Experimental results

## Au (99.99% pure bonding wire)
Measured results
thermal conductivity: 312 W/(m K)

## CdSe (P63mc, hexagonal, along c)
Measured results
thermal conductivity: 6.9 W/(m K)

## C (pyrolytic graphite, perpendicular to deposition surface, along c)
Measured results
thermal conductivity: 2.1 W/(m K)

## LiF (100 K)
Measured results
thermal conductivity: 100 W/(m K)

## Zn (commercial purity, 298 K)
Measured results
thermal conductivity: 108 W/(m K)

## YCa4O(BO3)3 (along b, 373 K)
Measured results
thermal conductivity: 1.72 W/(m K)

## Sb2Te3 (8.9e+19 carriers per cm³, tetradymite-type, p-type, total, in the basal plane, 300 K)
Measured results
thermal conductivity: 4.95 W/(m K)

## Bi (hexagonal, 300 K)
Measured results
thermal conductivity: 8 W/(m K)